Values from experiment

Mn (Fm-3m, fcc, for Mn-Mn) by measurement -> bond length 2.731 Å
GaAs (tetrahedrally coordinated structure, for Ga-As) by measurement -> bond length 2.44 Å